ZnSnP₂ (chalcopyrite) exhibits a band gap of around 1.66 eV. Pb0.8Sn0.2Te is a narrow-gap material whose band gap is around 0.2 eV.